Laboratory data

| formula | ordered moment [μB], measured |
|---|---|
| MnAl2O4 (Fd-3m, cubic, for Mn, 4.2 K) | 3.9 |
| HoMn2 (P63/mmc, C14, for Ho, 4 K) | 9.4 |
| UPd2Al3 (hexagonal, moments in basal plane, for U) | 0.85 |
| NpSb (Fm-3m, for Np, 4.2 K) | 2.5 |
| Y(Mn0.9Fe0.1)12 (I4/mmm, 8i site, average over Mn and Fe, for Mn/Fe, 78 K) | 0.86 |
| ErCrO3 (for Er, 4.2 K) | 5.2 |
| NpCu2Ge2 (I4/mmm, ThCr2Si2 type, for Np) | 1.2 |
| CrCl3 (hexagonal, for Cr) | 2.7 |